Laboratory data

W by measurement -> Vickers hardness 385 kgf/mm²